Reported measurements

Experiments find that KDyO2 (R-3m, α-NaFeO2 type) has a density of 6 g/cm³.
Experiment gives La (P63/mmc, double hcp, 298 K) a density of 6.2 g/cm³.